La3InS6 (P21212, La3InS6 type) was studied experimentally, and its density equals 5.1 g/cm³.